| compound | superconducting temperature [K], measured |
|---|---|
| Ti0.4895Nb0.4203Mo0.0902 (annealed 1050 C and water quenched) | 7.2 |
| FeSe (bulk, ambient pressure) | 9 |
| Cd (bulk, at one atmosphere) | 0.57 |
| LaBaCaCu3O7 (polycrystal, La-123, perovskite-related, oxygen content 7+delta) | 80 |
| Tl2Ba2CaCu2O8 (oxygen stoichiometry approximate) | 108 |
| Ir1.33V2.67 (Pm-3n, A15) | 1.4 |
| NbC0.83 (Fm-3m, B1, disordered) | 2.1 |
| Nb0.7Au0.3 (Pm-3n, A15, arc-melted) | 8.2 |
| Ba2YCu3O6.75 (onset, approximate) | 60 |
| Tl2Ba2CaCu2O8 (Tl2212, onset) | 112 |
| ErBa2Cu3O7 (nominal O7-δ) | 91 |
| Tc (P63/mmc, hcp, approximate value) | 7.8 |
| V3Al (Pm-3n, film, Cr3Si type, metastable, vacuum codeposited) | 9.6 |
| LiC2 (graphite intercalation compound) | 1.9 |
| Nb0.67Ti0.33 | 10 |
| Nb0.05Mo0.95 | 0.5 |
| Ti50V50 (polycrystal, homogenized 1400 C and quenched) | 7.8 |
| Bi2Sr2CaCu2O8 (film, approximate, epitaxial) | 80 |
| Mo6Se5Cl3 | 5.7 |
| Sn0.6Mo3S4 (upper end of transition, lower end 12.85 K; sample II) | 13 |
| Tl2Ba2Ca2Cu3O10 (I4/mmm, polycrystal, zero resistivity; varies with synthesis) | 122 |
| Bi2Sr2CaCu2O8 (Bi-2212, tetragonal, optimally oxygen-doped) | 92 |
| LaPtSi (tI12) | 3.5 |
| Ba0.72Rb0.28BiO3 | 29 |